Laboratory data

compound & method & unit cell \\
\hline
LiAl5O8 (spinel type, ordered) & experiment & a = 7.908 Å \\
ZnAl2S4 (layered hexagonal) & experiment & a = 3.62 Å, c = 12.07 Å \\
Li2Se (Fm-3m, fluorite) & experiment & a = 6 Å \\
W (bcc) & experiment & a = 3.159 Å \\